{"formula": "ThC2", "source": "measured", "melting point [°C]": 2656}
{"formula": "MoS2", "source": "measured", "melting point [°C]": 2375}
{"formula": "AuZn (Pm-3m, β, CsCl type)", "source": "measured", "melting point [°C]": 751}
{"formula": "LiIO3 (α)", "source": "measured", "melting point [°C]": 420}
{"formula": "CeS (cubic)", "source": "measured", "melting point [°C]": 2445}
{"formula": "LuAlO3 (Pnma, perovskite)", "source": "measured", "melting point [°C]": 1960}
{"formula": "Ce (Im-3m, bcc)", "source": "measured", "melting point [°C]": 800}
{"formula": "TaC (cubic)", "source": "measured", "melting point [°C]": 3900}